{"formula": "CrAu4 (tetragonal, approximate)", "source": "measured", "Néel temperature [K]": 400}
{"formula": "Sm (cubic sites)", "source": "measured", "Néel temperature [K]": 14}
{"formula": "TbMo6S8 (Chevrel phase)", "source": "measured", "Néel temperature [K]": 0.9}
{"formula": "Mn3NiN (cubic, first-order transition, triangular spin structure)", "source": "measured", "Néel temperature [K]": 266}
{"formula": "MnCO3 (canted antiferromagnet with weak ferromagnetism)", "source": "measured", "Néel temperature [K]": 31.5}
{"formula": "NaMnF3", "source": "measured", "Néel temperature [K]": 66.7}
{"formula": "NH4Fe2F6 (Pnma, orthorhombic modified pyrochlore)", "source": "measured", "Néel temperature [K]": 19}
{"formula": "NdMnO3 (upper of two transitions)", "source": "measured", "Néel temperature [K]": 85}
{"formula": "FeF3 (P6/mmm, hexagonal tungsten bronze, approximate)", "source": "measured", "Néel temperature [K]": 97}
{"formula": "FeO (Fm-3m, NaCl structure, never exactly stoichiometric)", "source": "measured", "Néel temperature [K]": 198}
{"formula": "Mn3Pt (cubic)", "source": "measured", "Néel temperature [K]": 475}
{"formula": "RbFe(MoO4)2 (P-3)", "source": "measured", "Néel temperature [K]": 3.7}
{"formula": "NiSO4(H2O)7", "source": "measured", "Néel temperature [K]": 2}
{"formula": "Cs2CuBr4 (orthorhombic)", "source": "measured", "Néel temperature [K]": 1.42}
{"formula": "UAgCu4", "source": "measured", "Néel temperature [K]": 16}
{"formula": "NiO (approximate)", "source": "measured", "Néel temperature [K]": 507}
{"formula": "EuFe2As2 (ThCr2Si2 type, approximate, Fe sublattice ordering)", "source": "measured", "Néel temperature [K]": 190}
{"formula": "NiCl2", "source": "measured", "Néel temperature [K]": 49.6}
{"formula": "FeCl3", "source": "measured", "Néel temperature [K]": 8.7}
{"formula": "La2CuO4 (orthorhombic, approximate, stoichiometric oxygen)", "source": "measured", "Néel temperature [K]": 320}
{"formula": "ErP (NaCl type)", "source": "measured", "Néel temperature [K]": 3.1}
{"formula": "MnP (Pnma, transition from ferromagnetic to helical antiferromagnetic)", "source": "measured", "Néel temperature [K]": 47}
{"formula": "UAuCu4 (polycrystal, approximate)", "source": "measured", "Néel temperature [K]": 30}
{"formula": "NaMnO2 (powder, α)", "source": "measured", "Néel temperature [K]": 45}
{"formula": "Ho", "source": "measured", "Néel temperature [K]": 135}
{"formula": "CaIrO3 (Cmcm, polycrystal, post-perovskite)", "source": "measured", "Néel temperature [K]": 115}
{"formula": "K2NiF4 (K2NiF4 type)", "source": "measured", "Néel temperature [K]": 98.7}
{"formula": "CsMnCl3(H2O)2 (Pcca)", "source": "measured", "Néel temperature [K]": 4.885}
{"formula": "Cr0.99Mn0.01", "source": "measured", "Néel temperature [K]": 451}
{"formula": "LaTiO3", "source": "measured", "Néel temperature [K]": 125}
{"formula": "Ce (β)", "source": "measured", "Néel temperature [K]": 12}
{"formula": "Ca3Mn2O7", "source": "measured", "Néel temperature [K]": 120}